Values from experiment

CrN | measured | density 6.18 g/cm³
Ba14InP11 (tetragonal, calculated from X-ray cell) | measured | density 4.711 g/cm³
Al (EC grade aluminum, 293 K) | measured | density 2.703 g/cm³
PbFe12O19 (P63/mmc, magnetoplumbite, calculated from X-ray cell) | measured | density 5.71 g/cm³
Ni (polycrystal, commercially pure, annealed) | measured | density 8.9 g/cm³
Mg2CO3(OH)2(H2O)3 (artinite) | measured | density 2.039 g/cm³
NaNO3 (soda niter) | measured | density 2.25 g/cm³
CuAlS2 (I-42d, chalcopyrite) | measured | density 3.47 g/cm³